Experimental results

- H2O (ice): heat of fusion (measured) 6 kJ/mol
- TeO2: heat of fusion (measured) 29 kJ/mol
- Au: heat of fusion (measured) 13 kJ/mol
- Tb (I): heat of fusion (measured) 11 kJ/mol
- PbTe (Fm-3m, altaite): heat of fusion (measured) 57 kJ/mol
- AlBr3: heat of fusion (measured) 11 kJ/mol
- Pr: heat of fusion (measured) 6.9 kJ/mol
- LiF: heat of fusion (measured) 27 kJ/mol
- Ca2B2O5 (P21/c): heat of fusion (measured) 101 kJ/mol
- Tl2SiSe3: heat of fusion (measured) 28 kJ/mol
- Na2Si2O5: heat of fusion (measured) 36 kJ/mol
- O2 (solid): heat of fusion (measured) 0.45 kJ/mol